Experimental results

compound & method & refractive index \\
\hline
CaU6O19(H2O)11 (at 589 nm, becquerelite, middle principal value) & experiment & 1.8 \\
KF(H2O)2 (at 589 nm) & experiment & 1.4 \\
Mg3B2O6 (at 589 nm, kotoite, least principal value) & experiment & 1.7 \\
SnO2 (P42/mnm, at 578 nm, cassiterite, in the basal plane, 808 K) & experiment & 2 \\
CsTi(SO4)2(H2O)12 (at 486.1 nm, alum) & experiment & 1.5 \\
Cu2As2O7(H2O)3 (at 589 nm, geminite, middle principal value) & experiment & 1.7 \\
NaCa5H4(AsO4)5(H2O)4 (at 589 nm, mcnearite, middle principal value) & experiment & 1.6 \\
Na22K(SO4)9(CO3)2Cl (P63/m, at 589 nm, hanksite, in the basal plane) & experiment & 1.5 \\